composition & method & density [g/cm³] \\
\hline
K2S6 & experiment & 2.287 \\
Ca(UO2)3(CO3)4(H2O)3 (fontanite, calculated from cell) & experiment & 4.19 \\
Y3Al5O12 (Ia-3d, garnet, given as specific gravity) & experiment & 4.55 \\
Ni3(CO3)(OH)4(H2O)4 (zaratite, calculated from X-ray cell) & experiment & 2.67 \\
Al2O3 (R-3c, sapphire, synthetic, 293 K) & experiment & 4 \\
Au (specific gravity at 60/60 F) & experiment & 19.3 \\
Mg3B7O13Cl (boracite, orthorhombic) & experiment & 2.89 \\
Ag4Hg2GeSe6 (γ, orthorhombic) & experiment & 7.285 \\
ZnSb (Pbca, orthorhombic) & experiment & 6.38 \\
PrTbPbSi2S8 (trigonal, calculated from lattice parameters) & experiment & 4.502 \\
C (graphite, fibre) & experiment & 2.25 \\
H2O (ice, approximate average value, 273 K) & experiment & 0.92 \\